Reported measurements

composition, source, shear modulus [GPa]
"AlPO4 (berlinite, isotropic average, 298 K)", lab-measured, 33
"KCl (polycrystal, 298 K)", lab-measured, 9.6
"Mn2SiO4 (isotropic average, 700 K)", lab-measured, 50.4
Au, lab-measured, 26.7
"MgO (isotropic average, 300 K)", lab-measured, 131.8
"Zr (P63/mmc, hcp, textured rod samples, in the basal plane, 273 K)", lab-measured, 34.24
"Al (polycrystal, 293 K)", lab-measured, 26.21
"C (amorphous, film, tetrahedral amorphous carbon (ta-C))", lab-measured, 337
"Nb (average of experimental values, 298 K)", lab-measured, 37.22
"Mn46.6Cu53.4 (polycrystal, 293 K)", lab-measured, 42
"Ni (99.7% purity, 1073 K)", lab-measured, 58.84
"CaO (Fm-3m, lime)", lab-measured, 76.1
Al6Si2O13 (mullite), lab-measured, 87
Sn, lab-measured, 16.08
"TiC (Fm-3m, NaCl type)", lab-measured, 196
"Th (polycrystal, averaged literature data, extrapolated to 0 K with empirical linear temperature law, 0 K)", lab-measured, 29.03